Experimental results

## Hf (polycrystal, 973.2 K)
Experimental results
thermal conductivity: 21 W/(m K)

## SiO2 (amorphous, film, plasma-deposited film)
Experimental results
thermal conductivity: 1.15 W/(m K)

## Ca (298 K)
Experimental results
thermal conductivity: 196 W/(m K)

## Cr (2000 K)
Experimental results
thermal conductivity: 49.3 W/(m K)

## NaCl (Fm-3m, rock salt, 273 K)
Experimental results
thermal conductivity: 6.975 W/(m K)

## Si (film, polycrystalline, LPCVD 620 C as-grown, 1 um thick, undoped, 300 K)
Experimental results
thermal conductivity: 13.8 W/(m K)

## BeO (P63mc, wurtzite, average of c and a axes, 300 K)
Experimental results
thermal conductivity: 370 W/(m K)

## Ta4AlC3 (413 MAX phase, lattice part, 298 K)
Experimental results
thermal conductivity: 19 W/(m K)

## InAs (1000 K)
Experimental results
thermal conductivity: 7.7 W/(m K)

## Mg (hcp, 293 K)
Experimental results
thermal conductivity: 159 W/(m K)

## Al2O3 (ceramic, 99.5% purity, 3.8 g/cm3, 6 um grains)
Experimental results
thermal conductivity: 27.5 W/(m K)

## Pb
Experimental results
thermal conductivity: 34.76 W/(m K)

## ZrC (typical value, 873.2 K)
Experimental results
thermal conductivity: 33 W/(m K)

## GdCa4O(BO3)3 (along X (dielectric axis), 526 K)
Experimental results
thermal conductivity: 2.009 W/(m K)

## GaSb (lattice part)
Experimental results
thermal conductivity: 43.9 W/(m K)

## Be (polycrystal, grade I-70A, contains minor BeO)
Experimental results
thermal conductivity: 194 W/(m K)